Laboratory data

Measurements on LuPO4 (I41/amd, zircon structure, 3He, synthetic, for He) yield an activation energy of diffusion of 116 kJ/mol.
Measurements on (ZrO2)0.05(Y2O3)0.95 (5.0 mol% ZrO2-doped Y2O3, single crystal and polycrystal, oxygen pressure 150 Torr, for O, 1573 to 1873 K) yield an activation energy of diffusion of 189 kJ/mol.
Measurements on Be (P63/mmc, hcp, for Be, along c) yield an activation energy of diffusion of 171 kJ/mol.
By experiment, one obtains for Sn (for Sn, along c, 433 to 501 K) an activation energy of diffusion of 107 kJ/mol.
Measurements on Au (for Ag, 943 to 1281 K) yield an activation energy of diffusion of 168 kJ/mol.
By experiment, one obtains for Sn (for In, along [100], 450 to 500 K) an activation energy of diffusion of 108 kJ/mol.
Measurements on Fe (for Mn, 1193 to 1553 K) yield an activation energy of diffusion of 262 kJ/mol.
Measurements on Fe (γ, for Mo, 1323 to 1633 K) yield an activation energy of diffusion of 240 kJ/mol.
Measurements on Ni (for Ni) yield an activation energy of diffusion of 283 kJ/mol.
By experiment, one obtains for Ti (alpha, for Cr, in the basal plane, 875 to 1123 K) an activation energy of diffusion of 169 kJ/mol.
Measurements on Pb (for Pb) yield an activation energy of diffusion of 108 kJ/mol.
Measurements on Cu (for Se, 878 to 1150 K) yield an activation energy of diffusion of 180 kJ/mol.
By experiment, one obtains for La0.6Sr0.4FeO3 (chemical diffusion, oxygen-deficient, for O) an activation energy of diffusion of 137 kJ/mol.
Measurements on BaO (for Ba, 1473 to 1673 K) yield an activation energy of diffusion of 386 kJ/mol.
By experiment, one obtains for Zn (for Ag, along c) an activation energy of diffusion of 109 kJ/mol.
Measurements on Al (fcc, for Zn) yield an activation energy of diffusion of 116 kJ/mol.
By experiment, one obtains for Be (polycrystal, for Al, 1068 to 1356 K) an activation energy of diffusion of 168 kJ/mol.
By experiment, one obtains for Ni (impurity diffusion in the lattice, for In) an activation energy of diffusion of 250 kJ/mol.
By experiment, one obtains for CdTe (for Cu, 370 to 570 K) an activation energy of diffusion of 65 kJ/mol.
By experiment, one obtains for Nb (0.2-4.3 at.% H, for H, 273 to 573 K) an activation energy of diffusion of 10 kJ/mol.
By experiment, one obtains for Fe0.9Pd0.1 (polycrystal, for Fe, 1373 to 1523 K) an activation energy of diffusion of 278 kJ/mol.
By experiment, one obtains for U (polycrystal, β, for U, 963 to 1023 K) an activation energy of diffusion of 185 kJ/mol.
By experiment, one obtains for Cu (for Tl, 1058 to 1269 K) an activation energy of diffusion of 181 kJ/mol.
By experiment, one obtains for W (bcc, for W) an activation energy of diffusion of 600 kJ/mol.